{"formula": "Bi6Cu2Se3.4Br0.6O6 (polycrystal)", "source": "measured", "longitudinal speed of sound [m/s]": 2810}
{"formula": "Zn4Si2O7(OH)2(H2O) (hemimorphite, near b-c plane; along = direction cosines, along [-0.007,0.964,0.265], 298 K)", "source": "measured", "longitudinal speed of sound [m/s]": 6390}
{"formula": "Mo (Im-3m, bcc, 293 K)", "source": "measured", "longitudinal speed of sound [m/s]": 6650}
{"formula": "NH4H2PO4 (Z cut, along c, 293 K)", "source": "measured", "longitudinal speed of sound [m/s]": 4300}